composition, source, diffusion prefactor D0 [cm²/s]
"Fe (γ, for Ni)", measured, 0.44
"GaAs (for Sn, 1333 to 1473 K)", measured, 0.0006
"Li (polycrystal, purity listed as 92.5%, for Na, 325 to 449 K)", measured, 0.41
"Ni0.53Sb0.47 (polycrystal, γ, for Sb, 1150 to 1373 K)", measured, 0.58
"Pb (fcc, for Pb, 470 to 573 K)", measured, 0.89
"Fe (ferrite, for Al)", measured, 5.9
"Cu0.557Zn0.443 (for Zn, 913 to 1143 K)", measured, 0.031
"Mg (polycrystal, for In, 745 to 883 K)", measured, 0.052